formula, source, saturation moment per atom [μB]
Fe3Ge (ε (hexagonal)), measured, 1.6
"UGa2 (P6/mmm, AlB2 type, 4.2 K)", measured, 0.9
"YTiO3 (perovskite, along b)", measured, 0.17
"Co0.4Zn0.6Fe2O4 (Fd-3m, spinel, 0 K)", measured, 0.83
"MnFe2O4 (Fd-3m, ceramic, spinel, extrapolated to 0 K, fired at 1330 C in air, 0 K)", measured, 0.7
"Dy2Co7B3 (at 7 T, 4 K)", measured, 1.1
"Ba2Mg2Fe12O22 (Y-type hexaferrite, 0 K)", measured, 0.18
"YFe10Mo2 (I4/mmm, ThMn12 type, 4.2 K)", measured, 1
YFe11TiN0.8, measured, 1.6
"CuCrRhSe4 (Fd-3m, spinel, 4.5 K)", measured, 0.31
"CrTe (P63/mmc, B8_1 (NiAs type), given as 2S)", measured, 1.2
Fe1.2Co0.8P, measured, 0.67
"TbCuAl (Fe2P type, printed per rare-earth atom)", measured, 2.5
"Pr2Fe14B (tetragonal R2Fe14B, 77 K)", measured, 2
Ni0.897Ti0.103, measured, 0.22
ZrZn2 (ground state), measured, 0.04